Measured properties

YbBe13 (Fm-3c, NaZn13 type) by measurement -> unit cell a = 10.19 Å